{"formula": "Fe2O3 (R-3c, hematite, weak parasitic moment above Morin transition)", "source": "lab-measured", "magnetic order": "antiferromagnetic"}
{"formula": "MnTe2", "source": "lab-measured", "magnetic order": "antiferromagnetic"}
{"formula": "Cs2Mn3LiF12 (R-3)", "source": "lab-measured", "magnetic order": "antiferromagnetic"}
{"formula": "VBr2 (P-3m1, triangular)", "source": "lab-measured", "magnetic order": "antiferromagnetic"}
{"formula": "Ce (P63/mmc, β, dhcp, complex structure)", "source": "lab-measured", "magnetic order": "antiferromagnetic"}
{"formula": "Ho3Al5O12 (Ia-3d, garnet)", "source": "lab-measured", "magnetic order": "antiferromagnetic"}
{"formula": "Ba4Ir3O10 (crystal grown in a magnetic field (field-altered))", "source": "lab-measured", "magnetic order": "antiferromagnetic"}
{"formula": "CoCr2O4 (spinel, collinear below 93 K, spiral below 26 K)", "source": "lab-measured", "magnetic order": "ferrimagnetic"}
{"formula": "OsF5", "source": "lab-measured", "magnetic order": "antiferromagnetic"}
{"formula": "ZnCr2O4 (inferred from negative Curie-Weiss temperature)", "source": "lab-measured", "magnetic order": "antiferromagnetic"}
{"formula": "LuTiO3", "source": "lab-measured", "magnetic order": "ferromagnetic"}
{"formula": "MgCr2O4 (Fd-3m)", "source": "lab-measured", "magnetic order": "antiferromagnetic"}
{"formula": "TmFeO3", "source": "lab-measured", "magnetic order": "antiferromagnetic"}
{"formula": "CrSBr (Pmmn, ferromagnetic layers coupled antiferromagnetically)", "source": "lab-measured", "magnetic order": "antiferromagnetic"}
{"formula": "AlDyNi (P-62m, polycrystal, Fe2P type)", "source": "lab-measured", "magnetic order": "ferromagnetic"}
{"formula": "NaO2 (one crystalline form only)", "source": "lab-measured", "magnetic order": "antiferromagnetic"}
{"formula": "NdIr2 (Fd-3m, C15 Laves)", "source": "lab-measured", "magnetic order": "ferromagnetic"}
{"formula": "Rb2CoF4 (I4/mmm, K2NiF4 type)", "source": "lab-measured", "magnetic order": "antiferromagnetic"}
{"formula": "HoPd2Ge (Pnma, Fe3C type)", "source": "lab-measured", "magnetic order": "antiferromagnetic"}
{"formula": "Mn2Ge", "source": "lab-measured", "magnetic order": "ferrimagnetic"}
{"formula": "Pr3Tl", "source": "lab-measured", "magnetic order": "ferromagnetic"}
{"formula": "DyFeO3 (Pnma, orthorhombically distorted perovskite, Fe sublattice, zero field, low-temperature state)", "source": "lab-measured", "magnetic order": "antiferromagnetic"}
{"formula": "Fe7Si8O22(OH)2 (grunerite, linear antiferromagnet, spins cant below 8 K)", "source": "lab-measured", "magnetic order": "antiferromagnetic"}
{"formula": "BaNi2Fe16O27 (W-type)", "source": "lab-measured", "magnetic order": "ferrimagnetic"}
{"formula": "Mn0.55Al0.45 (polycrystal, body-centered tetragonal, metastable phase, nominal composition)", "source": "lab-measured", "magnetic order": "ferromagnetic"}
{"formula": "Pt3Co (Fm-3m, fcc, atomically disordered)", "source": "lab-measured", "magnetic order": "ferromagnetic"}
{"formula": "GdMn2O5 (orthorhombic, wave vector [1/2,0,0])", "source": "lab-measured", "magnetic order": "antiferromagnetic"}
{"formula": "Mn3Pt (atomically ordered)", "source": "lab-measured", "magnetic order": "antiferromagnetic"}
{"formula": "MnNi3 (ordered, FeNi3 type, atomically ordered)", "source": "lab-measured", "magnetic order": "ferromagnetic"}
{"formula": "EuFe2As2 (Eu sublattice ordering)", "source": "lab-measured", "magnetic order": "antiferromagnetic"}
{"formula": "SrGd2O4 (orthorhombic)", "source": "lab-measured", "magnetic order": "antiferromagnetic"}
{"formula": "Lu2Fe16.3Mn0.7 (P63/mmc, Th2Ni17 type)", "source": "lab-measured", "magnetic order": "ferromagnetic"}